Laboratory data

compound & method & formation enthalpy [kJ/mol] \\
\hline
TaN (298 K) & experiment & -251 \\
BeSeO4(H2O)4 (298.15 K) & experiment & -2107 \\
UN (cubic, 298 K) & experiment & -294.6 \\
WCl4 (rhombohedral, 298 K) & experiment & -443.5 \\
CaAl2O4 (298 K) & experiment & -2321.3 \\
KClO4 & experiment & -433.4 \\
EuO (298 K) & experiment & -607.92 \\
Sn(OH)2 (298 K) & experiment & -561 \\
FeCr2O4 (cubic) & experiment & -1454 \\
Mn2O3 (Sc2O3 type, 298 K) & experiment & -957 \\
Be3N2 (hexagonal, 298.15 K) & experiment & -571.1 \\
GaSb (cubic) & experiment & -42 \\
PbO (yellow, 298.15 K) & experiment & -215.33 \\
MnS (Fm-3m, alabandite, 298 K) & experiment & -214.2 \\
SiO2 (amorphous, amorphous silica, 298 K) & experiment & -897.8 \\
SrF2 (298 K) & experiment & -1215 \\
U3O7 (298 K) & experiment & -3436 \\
CaSO4(H2O)2 (gypsum (selenite), 298 K) & experiment & -2022.6 \\
MgGa (derived from measured fusion and liquid mixing enthalpies) & experiment & -21.07 \\
BaBr2 (298 K) & experiment & -755.3 \\
IrF6 (298 K) & experiment & -579.7 \\
Fe0.947O (wüstite, 298 K) & experiment & -266.9 \\
ScCl3 (298 K) & experiment & -922 \\
CdSe (α, 298 K) & experiment & -136 \\